Laboratory data

La2Cl3 (powder, Gd2Cl3 type) | experimental | unit cell a = 15.89 Å, b = 4.404 Å, c = 10.231 Å
Ca7Sb12O36F2 (cubic KSbO3 type) | experimental | unit cell a = 9.245 Å
DyMo6Se8 (R-3, rhombohedral, hexagonal axes) | experimental | unit cell a = 9.42 Å, c = 11.76 Å
FeSe0.85 (P4/nmm, powder, tetragonal) | experimental | unit cell a = 3.777 Å, c = 5.529 Å
P4S3 (orthorhombic) | experimental | unit cell a = 9.66 Å, b = 10.6 Å, c = 13.67 Å
PbCe2S4 (I-43d, cubic, Th3P4 type) | experimental | unit cell a = 8.705 Å
ZrO2 (cubic) | experimental | unit cell a = 5.1 Å
Ba0.7Sr0.3TiO3 (tetragonal, bulk, 298 K) | experimental | unit cell a = 3.97 Å, c = 3.982 Å